| formula | Vickers hardness [kgf/mm²], measured |
|---|---|
| Pd (99.99% pure, vacuum annealed 3 h at 1300 C, 1273 K) | 9 |
| NaCl (Fm-3m, rock-salt) | 21 |
| CuAl (body-centered orthorhombic, microhardness) | 905 |
| Al2O3 (ceramic, corundum, sintered, approximate) | 2800 |